Experiments find that Pr (Fm-3m, β (fcc)) has a density of 6.805 g/cm³.

Experiments find that Au2Bi (Fd-3m, Cu2Mg type) has a density of 15.7 g/cm³.

Experiment gives NaCa2Al5Si5O20(H2O)6 (thomsonite) a density of 2.35 g/cm³.

Experiment gives Pb2Ag3Sb3S8 (P21/c, diaphorite, directly measured, natural mineral) a density of 6.04 g/cm³.

Experiment gives SiO2 (α-quartz, high-temperature hexagonal form, 843 K) a density of 2.533 g/cm³.

Experiment gives Fe2SiO4 (fayalite, specific gravity) a density of 4.32 g/cm³.

Experiments find that BaF2 (Fm-3m) has a density of 4.887 g/cm³.

Experiments find that Cr2(SO4)3 (298 K) has a density of 3.01 g/cm³.

Experiments find that GeTe (R3m, α, rhombohedral) has a density of 6.2 g/cm³.

Experiments find that CaSO4 (α-CaSO4 III (soluble anhydrite)) has a density of 2.58 g/cm³.

Experiment gives Co(NH3)6ZnCl4Cl (Pnma, X-ray density) a density of 2.037 g/cm³.

Experiments find that GeTe (solid at melting point, 998 K) has a density of 5.97 g/cm³.

Experiments find that Fe3(PO4)2(H2O)4 (P21/c, ludlamite, calculated from X-ray cell) has a density of 3.21 g/cm³.

Experiment gives SmN (Fm-3m, NaCl type) a density of 8.495 g/cm³.

Experiments find that NdFe10Mo2 (I4/mmm, ThMn12 type, theoretical density from lattice constants) has a density of 8.3607 g/cm³.

Experiment gives (NH4)2PdCl4 (P4/mmm, tetragonal) a density of 2.1 g/cm³.

Experiments find that Fe3Al2(SiO4)3 (Ia-3d, almandine, natural mineral sample) has a density of 4.29 g/cm³.

Experiment gives Rb3(AlS2)3(GeS2)7 (monoclinic, calculated from X-ray cell, 190 K) a density of 2.866 g/cm³.

Experiments find that Na2Mg(B6O8(OH)4)2(H2O)4 (P21/c, aristarainite, measured specific gravity) has a density of 2.027 g/cm³.

Experiments find that Sc(NO3)3(H2O)3 (monoclinic) has a density of 2.04 g/cm³.

Experiments find that CaSO4 (anhydrite) has a density of 2.981 g/cm³.

Experiments find that AcBrO (tetragonal, 298 K) has a density of 7.9 g/cm³.

Experiments find that Cu2Ga4Te7 (F-43m, sphalerite, directly measured, not X-ray) has a density of 5.84 g/cm³.

Experiment gives PbMoO4 (wulfenite) a density of 6.75 g/cm³.